Laboratory data

Zr2Ni (I4/mcm) | measured | unit cell a = 6.49 Å, c = 5.252 Å
EuSm2S4 (I-43d, Th3P4 type) | measured | unit cell a = 8.551 Å
HgAl2Te4 (chalcopyrite type, tetragonal) | measured | unit cell a = 5.992 Å, c = 12.09 Å
LiMnAlF6 (trigonal) | measured | unit cell a = 8.48 Å, c = 4.703 Å
Li13Si4 | measured | unit cell a = 7.99 Å, b = 15.21 Å, c = 4.43 Å
FeTiO3 (R-3, E2_2) | measured | unit cell a = 5.09 Å, c = 14.06 Å
Li (Fm-3m, fcc, induced by plastic deformation, 77 K) | measured | unit cell a = 4.41 Å
RuAsS (arsenopyrite type, 298 K) | measured | unit cell a = 5.95 Å